Reported measurements

As measured, LaFe0.93Zn0.07O3 (powder, orthorhombic perovskite, Pbnm) is found to have a unit cell of a = 5.555 Å, b = 5.565 Å, c = 7.855 Å.

As measured, Fe3C (cementite, quenched from 900 C) is found to have a unit cell of a = 4.516 Å, b = 5.084 Å, c = 6.747 Å.

Sr2YNbO6 (rock-salt-ordered double perovskite) was studied experimentally, and its unit cell equals a = 5.79 Å, b = 5.817 Å, c = 8.201 Å.

As measured, In2Te3 (I-42m, Phase I, tetragonal) is found to have a unit cell of a = 6.173 Å, c = 12.438 Å.

As measured, Ni50.7Mn33.4In15.6V0.3 (powder, martensite, modulated monoclinic, basic cell of modulated structure, 270 K) is found to have a unit cell of a = 4.336 Å, b = 5.683 Å, c = 4.321 Å.

CoFe0.8Ga1.2O4 (Fd-3m, spinel) was studied experimentally, and its unit cell equals a = 8.352 Å.

Pb (Fm-3m, fcc) was studied experimentally, and its unit cell equals a = 4.949 Å.

VAl3 (tetragonal) was studied experimentally, and its unit cell equals c = 8.322 Å.